- Au (single crystal or bulk): Poisson's ratio (measured) 0.42
- Cr (bcc): Poisson's ratio (measured) 0.209
- SiO2 (amorphous, Corning 7957 fused silica): Poisson's ratio (measured) 0.16
- Fe (approximate, 298 K): Poisson's ratio (measured) 0.286
- Pb (Fm-3m, polycrystal, fcc, derived from measured elastic moduli): Poisson's ratio (measured) 0.44
- Ba3B6O12: Poisson's ratio (measured) 0.41
- Ag (Fm-3m, fcc): Poisson's ratio (measured) 0.367
- Ta: Poisson's ratio (measured) 0.35
- Rh: Poisson's ratio (measured) 0.26
- TlCl: Poisson's ratio (measured) 0.33
- BaTiO3 (ceramic, approximate value): Poisson's ratio (measured) 0.3
- Cu0.7Zn0.3 (yellow brass): Poisson's ratio (measured) 0.38
- CaSrZnYbLi0.55Mg0.45 (amorphous): Poisson's ratio (measured) 0.283
- SiO2 (amorphous, 298 K): Poisson's ratio (measured) 0.167
- TiC (ceramic, 96% dense): Poisson's ratio (measured) 0.216
- Si (amorphous): Poisson's ratio (measured) 0.25